Laboratory data

composition, source, transition pressure [GPa]
"ZnO (P63mc, wurtzite, to rocksalt, 298 K)", measured, 9
"CaS (Fm-3m, NaCl type, to CsCl type)", measured, 40
Sb (298 K), measured, 8.3357
"Fe0.98O (Fm-3m, powder, NaCl-type cubic (B1), to rhombohedral, hydrostatic (neon medium), 500 K)", measured, 31
"ZrSiO4 (I41/amd, zircon, to reidite (scheelite structure), static compression, 298 K)", measured, 19.7
"SrO (Fm-3m, NaCl type, to CsCl type (coordination 6 to 8))", measured, 36
"Lu (hR9, to hP4)", measured, 45
"AmBi (Fm-3m, NaCl type, to tP2-MnHg type, 298 K)", measured, 14
"Cs2Au2Br6 (perovskite-type, mixed-valence Au(I)/Au(III), to single-valence Au(II) state, approximate value)", measured, 7.5
"Pb (Fm-3m, α (fcc, Cu type), to β, hcp Mg type)", measured, 13.7
"Ho2O3 (C-type cubic, to B-type monoclinic)", measured, 9.5
"GaSb (F-43m, zincblende, to site-disordered Imma, on pressure increase, 298 K)", measured, 7.6